Reported measurements

compound, source, transition pressure [GPa]
"BiFeO3 (C2/m, monoclinic C2/m, to orthorhombic Pnma)", experimental, 10
"Na3MnF6 (P21/c, monoclinic P21/n, to isosymmetric P21/n phase, reoriented Jahn-Teller elongation)", experimental, 2.2
"Zr (P63/mmc, hcp (hP2-Mg type), to hP3, AlB2 type, 298 K)", experimental, 2.2
"Ca (Im-3m, bcc, to simple cubic, 298 K)", experimental, 32
"SiO2 (quartz, to amorphous, under shock compression)", experimental, 36
"HgTe (cinnabar type, to NaCl or NiAs type (coordination 4 to 6))", experimental, 8.1
"NH4NO3 (III, to phase II, 348.3 K)", experimental, 0.0392
"Se (SeII, to monoclinic)", experimental, 23
AgBr, experimental, 8.4337
"Pr (oI16, to oC4-U type, 298 K)", experimental, 20.5
"PbHfO3 (orthorhombic perovskite (I), to tetragonal phase II, approximate)", experimental, 8
"Rb (to Rb-V, 300 K)", experimental, 19.6
"Fe2TiO4 (Cmcm, CaTi2O4 type, to Pmma polymorph with ordered octahedral cations, 298 K)", experimental, 53
"Bi (I, to phase II, 298 K)", experimental, 2.55
"LiV2O4 (Fd-3m, spinel, to monoclinic, at low temperature)", experimental, 11
"BaClF (P4/nmm, PbClF type, onset, to coexisting tetragonal and orthorhombic phases)", experimental, 10.8
"Gd (hR8 (Pr type), to mC4, 298 K)", experimental, 60.5
"AlAs (ZnS type, to NaCl or NiAs type, coordination 4 to 6)", experimental, 7
"SiC (F-43m, 3C, to rocksalt, at high temperature, approximate)", experimental, 60
"RbZr2(PO4)3 (R-3c, to R3 structure, 298 K)", experimental, 2.2
"AgNO3 (I-II transition, 273 K)", experimental, 0.9581
"Al2O3 (R-3c, corundum, to Rh2O3-II type, above 2000 K)", experimental, 96
"Sc (hcp, to tP4 (beta-Np type))", experimental, 20.5
"NiF2 (P42/mnm, rutile)", experimental, 1.83
"Zr (P6/mmm, hP3, AlB2 type, to bcc cI2-W type, 298 K)", experimental, 35
"AgNO3 (between modifications I and II, 273 K)", experimental, 0.9581
"Fe2TiO4 (tetragonal spinel, to calcium titanate (CaTi2O4) type, approximate, 298 K)", experimental, 15
"BaFe1.95Cr0.05As2 (I4/mmm, powder, ThCr2Si2 type, to isostructural collapsed tetragonal, from c/a kink, 298 K)", experimental, 17
"FeO (cubic wüstite, magnetic ordering transition, not structural, slightly iron-deficient sample, 298 K)", experimental, 4.7
"NH4F (I, to NH4F II, 298 K)", experimental, 0.3605
"Ce (Fm-3m, α fcc, to α″ (monoclinic cm(2); structure disputed), 298 K)", experimental, 5.1
"Cs (Im-3m, bcc, to Cs II (fcc))", experimental, 2.37